Laboratory data

MoS2 (film, 3d5/2, sputtered coating with surface oxidation, for Mo) | lab-measured | core-level binding energy 229 eV
LiNi0.4Mn0.4Co0.2O2 (R-3m, powder, alpha-NaFeO2 type, 2p3/2, referenced to C 1s at 284.8 eV, for Ni) | lab-measured | core-level binding energy 855 eV
V (3p3/2, for V) | lab-measured | core-level binding energy 37.2 eV
Tm (3s, for Tm) | lab-measured | core-level binding energy 2307 eV
Zn0.97Mn0.03O (film, 2p3/2, nominal 3 at.% Mn, for Zn) | lab-measured | core-level binding energy 1021.2 eV
La0.5Sr0.5Co0.8Ga0.2O3 (ceramic, O 1s, bulk oxide component from curve fit, oxygen-deficient (3-delta), for O) | lab-measured | core-level binding energy 528.4 eV
FeO (Fe 2p3/2, component in corrosion layer on steel, for Fe) | lab-measured | core-level binding energy 709.4 eV
Bi (4p1/2, for Bi) | lab-measured | core-level binding energy 805.4 eV
Sb2O3 (4d, for Sb) | lab-measured | core-level binding energy 34 eV
Fe8N (film, α', 1s, fitted component in mixed α'/α'' film, for N) | lab-measured | core-level binding energy 398 eV
BaCe0.85Y0.15O2.925 (Ce 3d highest-energy Ce4+ satellite peak, C 1s at 285.0 eV, for Ce) | lab-measured | core-level binding energy 916.1 eV
PbO (O 1s, for O) | lab-measured | core-level binding energy 529.7 eV
BaTiO3 (2p3/2, for Ti) | lab-measured | core-level binding energy 458.6 eV
ZnS (2p3/2, for S) | lab-measured | core-level binding energy 161.2 eV
Sb (4p1/2, for Sb) | lab-measured | core-level binding energy 95.6 eV
Ga2O3 (O 1s, for O) | lab-measured | core-level binding energy 530 eV
SnO2 (film, 1s, for O) | lab-measured | core-level binding energy 530.1 eV